Experimental results

Experiments find that Nd3Fe27.0V2.0H4.0 (C2/m, powder, 4.2 K) has a saturation moment per atom of 1.59 μB.